{"formula": "CoO (Fm-3m, NaCl type, at dilute substitutional 111Cd impurity, extrapolated to 0 K, for Cd)", "source": "experimental", "hyperfine field [T]": 20.9}
{"formula": "BaFe2As2 (Fmmm, orthorhombic, for Fe, 4.2 K)", "source": "experimental", "hyperfine field [T]": 5.47}
{"formula": "LaFeO3 (powder, minor second phase in La-doped NiCuZn ferrite, x=0.10, for Fe, 298 K)", "source": "experimental", "hyperfine field [T]": 52.67}
{"formula": "La0.75Ca0.25Mn0.955Fe0.045O3 (first of three sextets, for Fe, 4.2 K)", "source": "experimental", "hyperfine field [T]": 53}
{"formula": "Fe(OH)3 (Pmmn, bernalite, natural sample, for Fe, 350 K)", "source": "experimental", "hyperfine field [T]": 34.4}
{"formula": "FeOOH (δ, large crystallites, for Fe, 295 K)", "source": "experimental", "hyperfine field [T]": 42}
{"formula": "Fe3Ga (Fm-3m, DO3, D site, for Fe, 298 K)", "source": "experimental", "hyperfine field [T]": 31.2}
{"formula": "ErFe4B (2c site, for Fe, 298 K)", "source": "experimental", "hyperfine field [T]": 22.88}
{"formula": "Fe3O4 (magnetite, sextet with isomer shift 0.67 mm/s, for Fe, 297 K)", "source": "experimental", "hyperfine field [T]": 46}
{"formula": "DyCo3FeB (6i1 site, for Fe, 85 K)", "source": "experimental", "hyperfine field [T]": 15.2}
{"formula": "FeGe (monoclinic, FeI site, for Fe, 0 K)", "source": "experimental", "hyperfine field [T]": 20.1}
{"formula": "FePt (polycrystal, L1_0, phase in multiphase ribbon annealed at 500 C, for Fe, 298 K)", "source": "experimental", "hyperfine field [T]": 27.6}
{"formula": "Zn0.15Fe2.85O4 (powder, spinel, tetrahedral A site, fine co-precipitated powder, for Fe, 298 K)", "source": "experimental", "hyperfine field [T]": 48}
{"formula": "YFe2 (second of two Fe subspectra, for Fe)", "source": "experimental", "hyperfine field [T]": 20.8}
{"formula": "FeOOH (akaganeite (β), second of three sextets, for Fe, 77 K)", "source": "experimental", "hyperfine field [T]": 46.3}
{"formula": "FeOOH (goethite, saturation field, unsubstituted, for Fe, 4.2 K)", "source": "experimental", "hyperfine field [T]": 50.6}